| compound | elastic constant C46 [GPa], lab-measured |
|---|---|
| NaAlSi3O8 (low albite, x2 parallel to b, x1 perpendicular to b and c) | -7.2 |
| Li2SO4(H2O) (monoclinic, 298 K) | -0.54 |
| SiO2 (coesite, 298 K) | 9.9 |
| Li2SO4(H2O)1 (293 K) | -0.54 |